Reported measurements

[measured] Rb2S (cubic, 298 K): density = 2.9 g/cm³
[measured] NaClO4: density = 2.5 g/cm³
[measured] Fe0.717Al0.283 (nominal 16% Al by weight, quenched from 600 C): density = 6.5 g/cm³
[measured] AlPO4 (P3121, berlinite, 298 K): density = 2.6 g/cm³
[measured] KH2AsO4 (specific gravity): density = 2.9 g/cm³
[measured] Zn: density = 7.1 g/cm³
[measured] Zn (solid at the melting point): density = 6.9 g/cm³
[measured] Ca5(AsO4)3(OH) (johnbaumite): density = 3.7 g/cm³
[measured] Yb2GeSe5 (experimental density): density = 5.7 g/cm³
[measured] BeAl2O4 (Pnma, chrysoberyl, olivine type (Pmnb), 298 K): density = 3.7 g/cm³
[measured] Ba2NaNb5O15: density = 5.4 g/cm³
[measured] FeCO3 (siderite, 298 K): density = 3.9 g/cm³
[measured] SbFe2(OH)(SiO4)2 (chapmanite): density = 3.6 g/cm³
[measured] NaBe4SbO7 (swedenborgite): density = 4.3 g/cm³
[measured] Ti3SiC2 (theoretical (X-ray) density): density = 4.5 g/cm³
[measured] Ra (bcc, 293 K): density = 5.5 g/cm³
[measured] WC (hexagonal): density = 16 g/cm³
[measured] CsGaSnS4 (β, cubic, calculated from X-ray cell): density = 3.7 g/cm³
[measured] Zr (α, hexagonal, 293 K): density = 6.5 g/cm³
[measured] Hf (293 K): density = 13 g/cm³
[measured] Ba(Ca0.5U0.5)O3 (perovskite-type): density = 6.6 g/cm³
[measured] CuSm3GeS7 (hexagonal, calculated from X-ray cell): density = 5.4 g/cm³
[measured] BaCO3 (witherite): density = 4.3 g/cm³
[measured] EuSi2: density = 5.5 g/cm³
[measured] Mg4.95Fe0.05(SiO4)2F1.3(OH)0.7 (P21/c, chondrodite, from X-ray cell): density = 3.2 g/cm³
[measured] RhBe6.6 (P-6m2, hexagonal, related to CaZn5 type, X-ray density): density = 3.8 g/cm³
[measured] Ca2NaHSi3O9 (pectolite): density = 2.9 g/cm³
[measured] Ca2ZnBe(PO4)2(PO3OH)(H2O)4 (P-1, ehrleite): density = 2.6 g/cm³
[measured] Mg6BN5 (hexagonal, calculated from lattice parameters): density = 2.8 g/cm³
[measured] La (double hcp (α), 293 K): density = 6.2 g/cm³
[measured] CaAl2SiO4(OH)4 (I41/a, chantalite, X-ray density from cell): density = 3 g/cm³
[measured] Fe0.942Si0.058 (3 wt% Si, 298 K): density = 7.7 g/cm³